Experimental results

Measurements on Fe (Fm-3m, fcc, high-temperature allotrope, for Fe-Fe) yield a bond length of 2.58 Å.